Task: give the experimental result for Sm2O3 (293 to 1273 K).
Answer: linear thermal expansion coefficient 9.9 10⁻⁶/K